By experiment, one obtains for MnO2 (polianite (tetragonal)) a density of 5 g/cm³.